Experimental results

TaS3 (P21/m, monoclinic, S(7)-S(9) pair, for S-S) | lab-measured | bond length 2.068 Å
Np (β, tetragonal, for Np-Np, 586 K) | lab-measured | bond length 2.75 Å
Nd0.75Bi0.25MnO3 (Pnma, powder, orthorhombic perovskite, Mn-O2 bond, for Mn-O, 298 K) | lab-measured | bond length 1.9685 Å
AlB2 (P6/mmm, AlB2 type, hP3, for Al-B) | lab-measured | bond length 2.38 Å